Experimental results

According to lab measurements, Ni (sublimation enthalpy to atoms) has a cohesive energy of 430.1 kJ/mol.
In the laboratory, Ba (enthalpy of atomization at 298 K, from standard state, 298 K) shows a cohesive energy of 177.8 kJ/mol.
According to lab measurements, Mg (standard enthalpy of atomization at 298 K, 298 K) has a cohesive energy of 148 kJ/mol.
According to lab measurements, Tc (enthalpy of atomization at 298 K, 298 K) has a cohesive energy of 648 kJ/mol.
In the laboratory, Mo (bcc, sublimation enthalpy at 25 C, 298 K) shows a cohesive energy of 664.5 kJ/mol.
In the laboratory, Eu (enthalpy of formation of monatomic gas) shows a cohesive energy of 178 kJ/mol.
According to lab measurements, Np (0 K) has a cohesive energy of 456 kJ/mol.
In the laboratory, Fe (atomisation enthalpy at 298 K, 298 K) shows a cohesive energy of 418 kJ/mol.
In the laboratory, Cd (standard enthalpy of atomisation at 298.15 K, 298 K) shows a cohesive energy of 112 kJ/mol.
In the laboratory, Rh (fcc, standard enthalpy of atomization at 298 K, 298 K) shows a cohesive energy of 557.3 kJ/mol.
According to lab measurements, Tc (enthalpy of atomisation, 298 K) has a cohesive energy of 649 kJ/mol.
According to lab measurements, Nb (enthalpy of atomisation) has a cohesive energy of 721.3 kJ/mol.